Reported measurements

SiO2 (bulk value at 1 kHz, 298 K) by measurement -> static permittivity 4
Si (labelled high frequency) by measurement -> static permittivity 11.9
InN (P63mc, wurtzite) by measurement -> static permittivity 13.52
Bi1.5ZnNb1.5O7 (Fd-3m, cubic pyrochlore (α-BZN), at 100 kHz) by measurement -> static permittivity 145
KTaO3 (cubic, 300 K) by measurement -> static permittivity 239
InP (F-43m, zinc blende, 300 K) by measurement -> static permittivity 12.35
Zn1.9Ti0.3Zr0.6Fe0.2O4 (β) by measurement -> static permittivity 30
AlN by measurement -> static permittivity 8.5
ZnS by measurement -> static permittivity 8.1
SrSO4 (celestine, at about 100 MHz, along c) by measurement -> static permittivity 8.1
Se (amorphous, at 1 kHz) by measurement -> static permittivity 6.7
Pb0.45Ca0.55(Fe0.5Nb0.5)0.95Zr0.05O3 (ceramic, microwave frequency) by measurement -> static permittivity 87